| compound | unit cell, experimental |
|---|---|
| Pb2GeSe4 (cubic) | a = 14.573 Å |
| CrSb (β hP4) | a = 4.14 Å |
| CeAg0.6Al3.4 (I4/mmm, CaZn2Al2 type) | a = 4.322 Å, c = 11.052 Å |
| NdInO3 (orthorhombic perovskite) | a = 5.627 Å, b = 8.121 Å, c = 5.891 Å |
| NaHC2 (tetragonal) | a = 5.411 Å, c = 8.166 Å |
| Mn5Si2.1Ge0.9 (polycrystal) | a = 6.97 Å, c = 4.87 Å |
| Be2W (P63/mmc, C14) | c = 7.333 Å |
| K3UF7 (Fm-3m, α, cubic) | a = 9.21 Å |
| CdGeAs2 (I-42d, chalcopyrite) | a = 5.942 Å |
| Ca4Al2Fe2O10 (brownmillerite) | a = 5.34 Å, b = 14.5 Å, c = 5.58 Å |
| SrFe0.7Co0.3O2.88 (powder, orthorhombic vacancy-ordered perovskite, 298 K) | a = 15.44 Å, b = 15.444 Å, c = 7.696 Å |
| CrB4 (orthorhombic) | a = 4.744 Å, b = 5.477 Å, c = 2.866 Å |